Q: What thermal conductivity has been measured for Al2SiO4F2 (topaz, natural Brazil topaz, some OH may replace F, along b, 419.8 K)?
A: 0.14 W/(cm K).

Task: give the experimental result for CuInTe2 (I-42d, chalcopyrite).
Answer: thermal conductivity 0.063 W/(cm K)

Task: give the experimental result for Ni0.3Zn0.7Fe2O4 (polycrystal, large grained, density 5.1 g/cm3, 100 K).
Answer: thermal conductivity 0.0287 W/(cm K)

Task: give the experimental result for InAs (doped, conductivity 3000 S/cm, 298 K).
Answer: thermal conductivity 0.315 W/(cm K)